Values from experiment

compound, source, unit cell
Ir3Sn7 (cubic), experimental, a = 9.36 Å
(NH4)3HP2O7(H2O)1 (triclinic), experimental, "a = 9.13 Å, b = 6.33 Å, c = 9.96 Å"